Reported measurements

| formula | hole mobility [cm²/(V s)], experimental |
|---|---|
| Ge (Fd-3m, diamond structure) | 2700 |
| CuInSe2 (film, 5.8e+18 carriers per cm³, p-type, evaporated at 573, annealed at 573) | 42 |